Experimental results

Al2O3 (sapphire, approximate (nearly), synthetic crystal, low temperature, 30 K) was studied experimentally, and its thermal conductivity equals 200 W/(cm K).

As measured, Si (approximate) is found to have a thermal conductivity of 1.4 W/(cm K).

PtP2 (polycrystal, hot-pressed sample, 300 K) was studied experimentally, and its thermal conductivity equals 0.26 W/(cm K).

As measured, ZnSe (190 K) is found to have a thermal conductivity of 0.33 W/(cm K).

Li (273.2 K) was studied experimentally, and its thermal conductivity equals 0.859 W/(cm K).

As measured, MgAl2O4 (Fd-3m, spinel, natural ruby spinel R-54, Cr, Fe, V and Zn impurities, 82.96 K) is found to have a thermal conductivity of 0.992 W/(cm K).

Pb (fcc, 298 K) was studied experimentally, and its thermal conductivity equals 0.38 W/(cm K).

AlN (P63mc, wurtzite) was studied experimentally, and its thermal conductivity equals 3 W/(cm K).

As measured, Al (film, 30 nm thick film, 300 K) is found to have a thermal conductivity of 0.95 W/(cm K).

As measured, Pt0.798Ir0.202 is found to have a thermal conductivity of 0.17 W/(cm K).

AlSb (lattice part, 300 K) was studied experimentally, and its thermal conductivity equals 0.57 W/(cm K).

As measured, Ag (99.999+% pure, 100 K) is found to have a thermal conductivity of 4.5 W/(cm K).

As measured, Si (diamond) is found to have a thermal conductivity of 1.5 W/(cm K).

As measured, MoSi2 (polycrystal, 573 K) is found to have a thermal conductivity of 0.485 W/(cm K).

As measured, UO2 is found to have a thermal conductivity of 0.08 W/(cm K).

As measured, Be (373 K) is found to have a thermal conductivity of 1.7 W/(cm K).